Experiments find that Zn0.57Fe2.43O4 (Fd-3m, powder, spinel, fine-grained, crystallites about 60 nm) has a Curie temperature of 398 °C.
Experiments find that NiFe0.86Ga0.38Al0.76O4 (Fd-3m, spinel) has a Curie temperature of 130 °C.
Experiment gives Bi9Ti3Fe5O27 (weak ferromagnet, magnetic ordering temperature) a Curie temperature of 130 °C.
Experiments find that Li0.65Zn0.2Ti0.2V0.15Fe1.8O4 (Fd-3m, ceramic, spinel) has a Curie temperature of 440 °C.
Experiments find that Ni0.848Be0.152 (nominal composition, homogenised at 1120 C and water-quenched, unirradiated) has a Curie temperature of 52.2 °C.
Experiment gives Y2.3Ce0.7Fe4.2Al0.8O12 (film, sputtered on GGG substrate) a Curie temperature of 180 °C.
Experiments find that Ni0.975Be0.025 (nickel-rich solid solution, 0.4 wt% Be, after long aging at 454 C) has a Curie temperature of 303 °C.
Experiment gives MgGa0.6Fe1.4O4 (Fd-3m, polycrystal, spinel, quenched) a Curie temperature of 115 °C.
Experiment gives Cu0.85Fe2.15O4 (spinel) a Curie temperature of 460 °C.
Experiment gives Ni0.959Zn0.041 a Curie temperature of 300 °C.
Experiments find that Ni1.4Fe1.6O4 (Fd-3m, spinel) has a Curie temperature of 525 °C.
Experiments find that Y3Al1.25Fe3.75O12 (garnet) has a Curie temperature of 140 °C.
Experiments find that Fe0.98Si0.02 (1 wt% Si steel) has a Curie temperature of 770 °C.
Experiment gives Fe3C (kink, as phase in Fe-C alloy) a Curie temperature of 210 °C.
Experiment gives Mn0.5Zn0.5Fe2O4 (ceramic, sintered ferrite core) a Curie temperature of 110 °C.
Experiment gives Nd2Fe17H2.4 (R-3m, polycrystal, Th2Zn17 type) a Curie temperature of 175 °C.
Experiments find that Fe (Im-3m, bcc (α), approximate, ferrite in Fe-C) has a Curie temperature of 768 °C.
Experiments find that FeCo2O4 (spinel) has a Curie temperature of 177 °C.
Experiment gives Nd2(Fe0.85Co0.15)14B a Curie temperature of 470 °C.
Experiment gives BaFe18O27 (W-type hexagonal ferrite) a Curie temperature of 455 °C.
Experiment gives Cu0.169Ni0.831 (polycrystal, fcc, annealed and slowly cooled) a Curie temperature of 177 °C.
Experiments find that Sm2Fe17N2.3 has a Curie temperature of 476 °C.
Experiments find that FeCoNiMn0.25Al0.25 (polycrystal, fcc, annealed) has a Curie temperature of 812 °C.
Experiment gives Fe0.65Ni0.35 (cubic) a Curie temperature of 232 °C.
Experiment gives Ni0.75Co0.25 (approximate value) a Curie temperature of 620 °C.
Experiment gives Fe3C (cementite, approximate) a Curie temperature of 210 °C.
Experiment gives SrFe12O19 (ceramic, hexagonal, approximate) a Curie temperature of 460 °C.
Experiment gives Fe0.9770Sn0.0230 (bcc) a Curie temperature of 768.1 °C.
Experiment gives Gd3Fe5O12 (Ia-3d, garnet) a Curie temperature of 292 °C.
Experiment gives Y3AlFe4O12 (garnet) a Curie temperature of 150 °C.
Experiment gives Mn3CuN (perovskite type, first-order transition) a Curie temperature of -124 °C.
Experiment gives Ni (99.99% anode nickel, rounded value) a Curie temperature of 360 °C.